{"formula": "Ca4MgAl4(PO4)6(OH)4(H2O)12 (C2, at 589 nm, montgomeryite, greatest principal value)", "source": "measured", "refractive index": 1.582}
{"formula": "Ca4Al2O6Br2(H2O)8 (at 589 nm, hexagonal, in the basal plane)", "source": "measured", "refractive index": 1.57}
{"formula": "Ba0.5Sr0.5TiO3 (film, at 600 nm, 298 K)", "source": "measured", "refractive index": 2.37}
{"formula": "BaF2 (film, nominal value for optical coatings)", "source": "measured", "refractive index": 1.48}
{"formula": "GaN (infrared)", "source": "measured", "refractive index": 2.3}
{"formula": "CuGaSe2 (at 800 nm, along c)", "source": "measured", "refractive index": 2.9759}
{"formula": "BeAl2O4 (at 589 nm, chrysoberyl, single value for birefringent crystal)", "source": "measured", "refractive index": 1.74}
{"formula": "AgI (at 589 nm, iodyrite (α), hexagonal, in the basal plane)", "source": "measured", "refractive index": 2.21}
{"formula": "NaBr (at 589 nm, cubic)", "source": "measured", "refractive index": 1.642}
{"formula": "Ca(UO2)2(AsO4)2(H2O)8 (at 589 nm, uranospinite, along c)", "source": "measured", "refractive index": 1.56}
{"formula": "PbNb2O6 (R3m, at 589 nm, changbaiite, in the basal plane)", "source": "measured", "refractive index": 2.485}
{"formula": "KMgSO4Cl(H2O)3 (at 589 nm, middle principal value)", "source": "measured", "refractive index": 1.505}
{"formula": "Ca2Mg5Si8O22(OH)2 (at 589 nm, tremolite, monoclinic, least principal value)", "source": "measured", "refractive index": 1.599}
{"formula": "H2O (ice, 273 K)", "source": "measured", "refractive index": 1.32}
{"formula": "TiO2 (P42/mnm, at 579 nm, rutile, along c, 298 K)", "source": "measured", "refractive index": 2.91}
{"formula": "KAlSi3O8 (at 589 nm, orthoclase, monoclinic, middle principal value)", "source": "measured", "refractive index": 1.527}
{"formula": "CaCO3 (powder, pigment, single average value)", "source": "measured", "refractive index": 1.58}
{"formula": "Pt(NH3)2I2 (isomer with NH3 trans to I, greatest principal value)", "source": "measured", "refractive index": 1.951}
{"formula": "Pt(NH3)2I2 (isomer with NH3 trans to I, least principal value)", "source": "measured", "refractive index": 1.8}
{"formula": "NiF2 (at 589 nm, greatest principal value)", "source": "measured", "refractive index": 1.561}
{"formula": "Mg2B2O5 (P21/c, at 589 nm, suanite, greatest principal value)", "source": "measured", "refractive index": 1.67}
{"formula": "FeAl2GeO5(OH)2 (P-1, at 589 nm, carboirite, least principal value)", "source": "measured", "refractive index": 1.731}
{"formula": "BaFe3(AsO4)2(OH)5(H2O) (at 589 nm, dussertite)", "source": "measured", "refractive index": 1.87}
{"formula": "ZnSe (approximate)", "source": "measured", "refractive index": 2.4}
{"formula": "PbAl2(CO3)2(OH)4(H2O)2 (at 589 nm, dundasite, least principal value)", "source": "measured", "refractive index": 1.603}
{"formula": "HMgPO4(H2O)3 (at 589 nm, middle principal value)", "source": "measured", "refractive index": 1.517}
{"formula": "KPb(UO2)7O5(OH)7(H2O)8 (P21/c, at 589 nm, gauthierite, greatest principal value)", "source": "measured", "refractive index": 1.825}
{"formula": "MgSO4(H2O)7 (at 589 nm, epsomite, single listed value)", "source": "measured", "refractive index": 1.46}
{"formula": "CuPbSO4(OH)2 (at 589 nm, least principal value)", "source": "measured", "refractive index": 1.809}
{"formula": "AsS (P21/c, at 589 nm, realgar, greatest principal value)", "source": "measured", "refractive index": 2.704}
{"formula": "Al2O3 (film, typical average for coatings)", "source": "measured", "refractive index": 1.62}
{"formula": "K2Ca2(SO4)3 (at 589 nm, calcium langbeinite, middle principal value)", "source": "measured", "refractive index": 1.526}